{"formula": "NH4I (Fm-3m, NaCl type, 299 K)", "source": "experimental", "unit cell": "a = 7.26 Å"}
{"formula": "KMgCl3(H2O)6 (carnallite)", "source": "experimental", "unit cell": "a = 16.12 Å, b = 22.47 Å, c = 9.55 Å"}